formula	melting point (experimental) [°C]
Na2S5	253
Sm2S3	1780
ThSiO4	1980
Sb2Te3 (hexagonal)	622
InBr3 (monoclinic)	420
H3OClO4 (Pnma, I)	50
TaC0.95 (Fm-3m, NaCl type)	3880
Cr2O3	2230
Al2O3	2070
Mn (approximate)	1260
SnF4 (tetragonal)	442
TiAl2Fe (T2, congruent)	1240
HfO2	2790
S (Fddd, α (orthorhombic))	113
NH4NO3 (I (cubic))	170
KHSi2O5	515